HgS (black, 298 K) by measurement -> standard entropy 88 J/(mol K)
Be3N2 (298 K) by measurement -> standard entropy 34 J/(mol K)
NbC0.7 (298 K) by measurement -> standard entropy 32 J/(mol K)
LaCl3(H2O)7 by measurement -> standard entropy 463 J/(mol K)
Fe3C (Pnma, cementite, 298 K) by measurement -> standard entropy 108 J/(mol K)
HgO (298 K) by measurement -> standard entropy 70 J/(mol K)
Ba (298 K) by measurement -> standard entropy 63 J/(mol K)
Cu9TlS5 (298 K) by measurement -> standard entropy 529 J/(mol K)
Sb2S3 (Pnma, stibnite, 298 K) by measurement -> standard entropy 182 J/(mol K)
Na2W2O7 (298 K) by measurement -> standard entropy 254 J/(mol K)
SiC (cubic, beta, 298.15 K) by measurement -> standard entropy 17 J/(mol K)
Sb2O3 (298 K) by measurement -> standard entropy 110 J/(mol K)
Mg2Al4Si5O18 (cordierite, 298.15 K) by measurement -> standard entropy 407 J/(mol K)
CaF2 (298 K) by measurement -> standard entropy 67 J/(mol K)
Ca2B2O5 (P21/c, 298 K) by measurement -> standard entropy 145 J/(mol K)
PbCl2 (Pnma, C23, 298.15 K) by measurement -> standard entropy 136 J/(mol K)